SrBPO5 (trigonal) | measured | unit cell c = 6.816 Å